## C (Fd-3m, diamond, B-implanted, cold implantation and rapid annealing, final anneal 1723 K)
Experimental results
hole mobility: 400 cm²/(V s)

## SnSe (1e+18 carriers per cm³, p-type, 300 K)
Experimental results
hole mobility: 115 cm²/(V s)